formula	thermal conductivity (experimental) [W/(m K)]
Mg (573 K)	136
ThO2 (373 K)	8.4
BeO (ceramic, 2073 K)	15.1
Ta2AlC (1300 K)	26
La3Te4 (Th3P4 type, lattice part, electronic part subtracted by Wiedemann-Franz law, stoichiometric composition inferred from conductivity series, 300 K)	2.8
SiO2 (amorphous, fused quartz, 273.2 K)	1.33
Se (highest-purity specimen, along c, 400 K)	3
Al2O3 (α, dense, 573 K)	15.9
Pb (600 K)	31.2
Sb	22.525
K (273 K)	98.5
UO2.02 (3.7% porosity, 1270 K)	2.65